Laboratory data

As measured, MoSi2 (P6222, CrSi2 type, hexagonal, 300 K) is found to have a hole mobility of 200 cm²/(V s).
As measured, Ge (low field, 300 K) is found to have a hole mobility of 1800 cm²/(V s).